Values from experiment

formula	formation enthalpy (lab-measured) [kcal/mol]
NaH2F3 (298 K)	-295
CoS (298 K)	-21
C (Fd-3m, diamond, 298 K)	0.45
Sb4O6 (I, orthorhombic, 298 K)	-339
NaNH2 (298 K)	-28
MoS2 (298 K)	-60
ZrN (Fm-3m, NaCl type, 298 K)	-80
RbI (298 K)	-81
Te (amorphous, amorphous precipitate, 298 K)	2.7
ClF2BF4 (298 K)	-333
Mn2O3 (Mn2O3 type, 298 K)	-232
NaBr (relative to gaseous bromine, 298 K)	-90
NbC	-33
Ca2Al2O5(H2O)5 (298 K)	-1080
Th(OH)I3(H2O)10 (298 K)	-952
RbF (Fm-3m, NaCl type, 298 K)	-133
ZrH2 (298 K)	-39
Cu2O (298 K)	-42
TeBr4 (298 K)	-50
FeSiO3 (291 K)	-274
NbC (Fm-3m, B1, 298 K)	-34
CdSe (298 K)	-35
Li2C2 (298 K)	-13
AlCl3(NH3) (298 K)	-213
Cd(ONC)2 (298 K)	38
Sb (amorphous, IV, explosive, 298 K)	2.5
NaCl (Fm-3m, NaCl structure, 298 K)	-98
Au(OH)3 (298 K)	-101
Mn3O4 (291 K)	-345
Ni3C (approximate, 298 K)	9
NaAl(SO4)2(H2O)12 (alum, 298 K)	-1430
SnBr2 (298 K)	-62